Reported measurements

formula	unit cell (measured)
Ho(OH)2Cl (1s monoclinic)	a = 6.14 Å
Mo (cubic, 298 K)	a = 3.147 Å
Hf (P63/mmc, hcp, 293 K)	a = 3.2 Å, c = 5.06 Å
KAl3Si3O10(OH)2 (muscovite, monoclinic mica)	a = 5.203 Å, b = 8.995 Å, c = 20.03 Å
Sn (FCC lattice)	a = 6.491 Å
Th0.2Ta0.8W0.2O3 (Pm-3m, cubic, Ta-rich phase boundary composition)	a = 3.887 Å
AgDyTe2 (trigonal, CuScS2 type)	a = 4.319 Å, c = 7.01 Å
YBa2Cu3O7 (ceramic, orthorhombic)	c = 11.69 Å
Na2MnCrF7 (P3121, trigonal weberite)	a = 7.481 Å, c = 18.166 Å
SbTeI (298 K)	a = 9.18 Å, b = 10.8 Å, c = 4.23 Å
MgGaMnO4 (spinel)	a = 8.35 Å
Na3TaO4 (monoclinic)	a = 12.23 Å, b = 12.85 Å, c = 5.732 Å